Measured properties

Experiment gives NaCrMn(SO4)3 (R-3, Fe2(SO4)3 type, rhombohedral) a unit cell of a = 8.23 Å, c = 22.888 Å.
Experiments find that NdFeO3 (orthorhombic, Pnma setting) has a unit cell of a = 5.589 Å, b = 7.762 Å, c = 5.449 Å.
Experiment gives ScAs (Fm-3m, rock-salt) a unit cell of a = 5.49 Å.
Experiment gives Mg2Tm (P63/mmc, MgZn2 type) a unit cell of c = 9.74 Å.